Reported measurements

According to lab measurements, ZnO (P63mc, wurtzite) has a piezoelectric coefficient e33 of 1.3 C/m².